Measured properties

| formula | unit cell, lab-measured |
|---|---|
| MgZn2 (hexagonal, disc-shaped precipitate in Mg-Zn alloy) | c = 8.48 Å |
| PbEu3Nb6Cl15O6 (powder, cubic) | a = 14.056 Å |
| Fe (Im-3m, bcc, 1723 K) | a = 2.93 Å |
| Na8Sn2(Ge2S6)2 (monoclinic) | a = 6.849 Å, b = 11.777 Å, c = 7.705 Å |
| Hg0.8Ru0.2Ba2CuO4.2 | a = 3.879 Å, c = 9.473 Å |
| Rh2MnAl (B2, B2 disordered, doubled L2_1-type cell) | a = 6.005 Å |
| InAs (F-43m, zinc blende) | a = 6.05 Å |
| GaN (P63mc, film, wurtzite, anisotropically strained a-plane film, in-plane c, grown at 1105 C) | c = 5.176 Å |
| PtBi2 (pararammelsbergite, 298 K) | a = 6.732 Å, b = 6.794 Å, c = 13.346 Å |
| Al2(PO4)(OH)3(H2O) (senegalite, orthorhombic, different axis setting) | a = 7.675 Å, b = 9.711 Å, c = 7.635 Å |
| Zn5Al3(OH)16(SO4)1.5(H2O)9 (glaucocerinite) | a = 3.057 Å, c = 32.52 Å |
| K0.5V2O5 | a = 3.678 Å, b = 11.612 Å, c = 18.633 Å |
| AmH2 (cubic, 300 K) | a = 5.344 Å |
| Ga3K (I-4m2, Ga3Rb type) | a = 6.268 Å |
| CuBr (cF8) | a = 5.7 Å |
| CaC2O4(H2O) (whewellite) | a = 6.276 Å, b = 14.561 Å, c = 10.012 Å |
| Li3NpO4 (tetragonal) | a = 4.485 Å, c = 8.39 Å |
| Ni3Al | a = 3.56 Å |
| Fe7S8 (monoclinic pyrrhotite) | a = 12.811 Å, b = 6.87 Å, c = 11.885 Å |
| Cu2CoSiS4 (orthorhombic) | a = 7.375 Å, b = 6.382 Å, c = 6.117 Å |
| Ti (α, 298 K) | a = 2.95 Å |
| Al4SiO8 (mullite, approximate, quenched from high-alumina melt) | a = 7.6 Å, b = 7.7 Å, c = 2.9 Å |
| LaNi4Al (P6/mmm, CaCu5 type) | a = 5.061 Å, c = 4.07 Å |
| PtSi (B31) | a = 5.93 Å, b = 5.6 Å, c = 3.6 Å |